composition	ordered moment (lab-measured) [μB]
Cr2Al (for Cr)	0.95
DyVO4 (I41/amd, for Dy, 1.85 K)	9
Mn (I-43m, α (A12), 24g1 site, for Mn)	0.5
Mn3Zn0.96N (polycrystal, antiperovskite, M_NTE phase, for Mn, 140 K)	2.72
La2CoO4 (for Co)	2.9
FeCl2 (R-3m, for Fe, 4.2 K)	4.2
Mn (I-43m, α, site I, noncollinear structure, for Mn)	1.9
Y2Fe14B (16k1 site, for Fe)	2.25
PbFe0.5Nb0.5O3 (R3, polycrystal, rhombohedral perovskite, for Fe, 4.2 K)	2.55
Fe2O3 (R-3c, α, corundum, for Fe)	5
Mn0.775Cu0.225 (γ (tetragonal, fct), for Mn, 4.2 K)	0.68
MnSb (powder, form factor extrapolated to H = 0, for Mn, 293 K)	3.3
YBa2Cu3O6.0 (plane Cu2 site, saturation value, for Cu, in the basal plane)	0.6
Er (P63/mmc, hcp, conical spiral, basal-plane component, for Er, in the basal plane)	4.3
Mn (α, site III1, noncollinear antiferromagnetic state, Freeman-Watson form factor, for Mn)	0.72
Mn2As (P4/nmm, Cu2Sb (C38) type, B site, for Mn, 298 K)	3.5
TbCo2Ge2 (for Tb)	8.3
UAs2 (P4/nmm, ZrSiS type, for U)	1.6
FeTe2O5Br (amplitude of incommensurate modulated moment, combined 1.8 K and 5 K data, for Fe)	4.02
CsCoCl3(H2O)2 (Pcca, for Co)	2.5
URu2Si2 (small moment in hidden-order state, for U)	0.03
UTl3 (Pm-3m, AuCu3 type, for U)	1.6
Y2Fe14B (average over Fe sites, for Fe)	2.32
MnO (rock-salt, for Mn)	4.7
YMn2O5 (Mn3+ site, helical order, for Mn, 4.2 K)	3.25
Nd (hexagonal, Nd2 site, sinusoidal structure, for Nd)	1.8
Ba2NiReO6 (P3m1, powder, six-layer hexagonal, for Ni, along c)	1.6
Fe3Si (DO3, B site, for Fe)	2.3
UP0.75S0.25 (type IA antiferromagnetic structure, for U, 4 K)	1.7
NiSO4 (for Ni)	2.1
FeRh (Pm-3m, CsCl type, ferromagnetic state above the metamagnetic transition, for Rh)	0.9
CeCu2Si2 (I4/mmm, ThCr2Si2 type, A-type, slight Si excess, spin-density wave, approximate, for Ce)	0.1